Measured properties

Researchers measured YAlO3 (doped with 1 at.% Nd, along b, 298 K) and found that its refractive index is 1.943.